{"formula": "(UO2)3P2O8(H2O)6 (at 589 nm, phosphuranylite, least principal value)", "source": "experimental", "refractive index": 1.691}